- Tb (P63/mmc, α, polycrystal or average): Curie-Weiss temperature (measured) 224 K
- NiSiF6(H2O)6 (total, including crystal-field splitting contribution): Curie-Weiss temperature (measured) 0.1 K
- GdCl3: Curie-Weiss temperature (measured) 2.9 K
- (NH4)2MnF5 (Curie-Weiss fit, high-temperature region): Curie-Weiss temperature (measured) -153 K
- Tb (α, along c): Curie-Weiss temperature (measured) 195 K
- FeF2 (bct magnetic-ion lattice): Curie-Weiss temperature (measured) -117 K
- YMn2Si2: Curie-Weiss temperature (measured) 385 K
- Nd0.33Eu0.33Gd0.33Ba2Cu3O6.1 (123 structure, non-superconducting, melt-processed bulk, Curie-Weiss fit at 1 T): Curie-Weiss temperature (measured) -1.83 K
- GdCu2Si2: Curie-Weiss temperature (measured) -21 K
- Co1.6Zn0.4TiO4 (Fd-3m, ceramic, spinel, Curie-Weiss fit 77 to 300 K): Curie-Weiss temperature (measured) -72 K
- Gd3Co: Curie-Weiss temperature (measured) 159 K
- Np2C3 (I-43d, Pu2C3 type): Curie-Weiss temperature (measured) 114 K
- V7O13 (paramagnetic state): Curie-Weiss temperature (measured) -38 K
- (NH4)2IrCl6 (Fm-3m): Curie-Weiss temperature (measured) -20 K
- Sc2FeRu3Rh2B2 (fit 100-400 K): Curie-Weiss temperature (measured) -90 K
- CeCu2Si2: Curie-Weiss temperature (measured) -140 K